Measured properties

As measured, Nd3S4 is found to have a Curie temperature of 45.6 K.

As measured, Co0.6Zn0.4Fe2O4 (ferrimagnetic Néel point) is found to have a Curie temperature of 513 K.

As measured, FeRh (Pm-3m, B2, ferromagnetic phase, antiferromagnetic below 350 K) is found to have a Curie temperature of 670 K.

As measured, Pt1.01Mn0.99Sn (water-quenched) is found to have a Curie temperature of 360 K.

As measured, Ni2Mn1.4In0.48Si0.12 (polycrystal, austenite, austenite phase, transforms to martensite on cooling) is found to have a Curie temperature of 276 K.

HoP was studied experimentally, and its Curie temperature equals 5 K.

As measured, HoFe1.6Mn0.4 (Fd-3m, C15 (MgCu2 type)) is found to have a Curie temperature of 448 K.

UCuP2 (tetragonal) was studied experimentally, and its Curie temperature equals 75 K.

As measured, Fe0.4Co0.6Ti is found to have a Curie temperature of 16.5 K.

UGe2 (ZrSi2 type) was studied experimentally, and its Curie temperature equals 52 K.

As measured, Ni0.35Zn0.65Fe2O4 (spinel) is found to have a Curie temperature of 430 K.

As measured, Tb0.95Y0.05 (antiferro-ferromagnetic transition on warming, large hysteresis, zero-pressure intercept) is found to have a Curie temperature of 204 K.

As measured, Ga0.97Mn0.03As (film, annealed epitaxial film, 70-200 nm thick) is found to have a Curie temperature of 62 K.

SmFeSi (P4/nmm, PbFCl type) was studied experimentally, and its Curie temperature equals 40 K.

As measured, ErNi0.24Al1.76 is found to have a Curie temperature of 27 K.

As measured, Cd0.8Mn0.2GeP2 is found to have a Curie temperature of 320 K.

Ni2MnSn (Fm-3m, L2_1 Heusler) was studied experimentally, and its Curie temperature equals 342 K.

VOSO4 (α, approximate) was studied experimentally, and its Curie temperature equals 4.2 K.

Fe2C was studied experimentally, and its Curie temperature equals 627 K.

As measured, MnB (Pnma, FeB type) is found to have a Curie temperature of 578 K.

ZrZn2 (zero-pressure value of linear pressure fit) was studied experimentally, and its Curie temperature equals 22.2 K.

Na2NiCoF7 (weberite type) was studied experimentally, and its Curie temperature equals 126 K.

As measured, Ni3B7O13I is found to have a Curie temperature of 60 K.

Ni2MnGa was studied experimentally, and its Curie temperature equals 365 K.

MnAs was studied experimentally, and its Curie temperature equals 318 K.

Gd2Co7 (ferrimagnetic ordering temperature, called Néel temperature) was studied experimentally, and its Curie temperature equals 770 K.

Tb3Ni7B2 (P63/mmc) was studied experimentally, and its Curie temperature equals 30.6 K.

As measured, Mn0.667Cr0.333O2 is found to have a Curie temperature of 117 K.

Co0.6Zn0.4Fe2O4 (approximate) was studied experimentally, and its Curie temperature equals 550 K.

Al0.21Fe1.79O3 (ε) was studied experimentally, and its Curie temperature equals 480 K.

As measured, TbCo2H2.4 (Fd-3m, powder, MgCu2 type) is found to have a Curie temperature of 55 K.

LiFeNi3TeO8 (spinel) was studied experimentally, and its Curie temperature equals 218 K.